BaCl2 was studied experimentally, and its melting point equals 957 °C.